Values from experiment

By experiment, one obtains for CaCO3 (R-3c, calcite, 300 K) a heat capacity of 83.45 J/(mol K). Measurements on Fe yield a heat capacity of 25.72 J/(mol K). Measurements on S yield a heat capacity of 24.2 J/(mol K). Measurements on NaCl (approximate, at ordinary temperatures) yield a heat capacity of 51.4 J/(mol K). Measurements on FeAsS (arsenopyrite, mean over 0-100 C, 273 to 373 K) yield a heat capacity of 70.17 J/(mol K). By experiment, one obtains for CoSi (298 K) a heat capacity of 43.6 J/(mol K). By experiment, one obtains for Sn a heat capacity of 26.8 J/(mol K). Measurements on Pt (Fm-3m, fcc, 294 K) yield a heat capacity of 25.3 J/(mol K). By experiment, one obtains for BN (P63mc, w-BN (wurtzite), 300 K) a heat capacity of 16.51 J/(mol K). By experiment, one obtains for Mg (commercially pure, approximate) a heat capacity of 25.3 J/(mol K). By experiment, one obtains for PbO (mean over the range, 289 to 373 K) a heat capacity of 45.8 J/(mol K). Measurements on Ge (298 K) yield a heat capacity of 23.41 J/(mol K). By experiment, one obtains for Fe (α, 298 K) a heat capacity of 24.98 J/(mol K). By experiment, one obtains for Te (crystalline, 293 K) a heat capacity of 25.1 J/(mol K). Measurements on Na2HPO4(H2O)12 yield a heat capacity of 555.3 J/(mol K). By experiment, one obtains for Si3N4 (ceramic, substrate ceramic, density 3.22 g/cm3) a heat capacity of 95.2 J/(mol K). Measurements on C (Fd-3m, diamond, 298.15 K) yield a heat capacity of 6.121 J/(mol K). By experiment, one obtains for Be2C (293 K) a heat capacity of 42 J/(mol K). Measurements on U (298 K) yield a heat capacity of 27.59 J/(mol K). Measurements on Fe (bcc, 298 K) yield a heat capacity of 24.5 J/(mol K). By experiment, one obtains for FeSO4 (298 K) a heat capacity of 100.58 J/(mol K). Measurements on Li (99.95% Li, previously cooled to 85 K, repeat run, 298.15 K) yield a heat capacity of 24.8 J/(mol K). By experiment, one obtains for Mn (298.15 K) a heat capacity of 26.22 J/(mol K). By experiment, one obtains for InSb (273.2 K) a heat capacity of 49.1 J/(mol K). Measurements on Cr (293 K) yield a heat capacity of 23.08 J/(mol K). Measurements on AlN (P63mc, wurtzite, 300 K) yield a heat capacity of 30 J/(mol K). Measurements on Cu (printed as Cv, plotted as constant-pressure data, 300 K) yield a heat capacity of 24.44 J/(mol K). By experiment, one obtains for S (rhombic, mean over 0-100 C, 273 to 373 K) a heat capacity of 23.1 J/(mol K). Measurements on Gd (P63/mmc, hcp, 293 K) yield a heat capacity of 46.7 J/(mol K). By experiment, one obtains for Al6Si2O13 (mullite, 298 K) a heat capacity of 323 J/(mol K). Measurements on Tb (298 K) yield a heat capacity of 27.5 J/(mol K). Measurements on C (Fd-3m, diamond, 298 K) yield a heat capacity of 6.09 J/(mol K).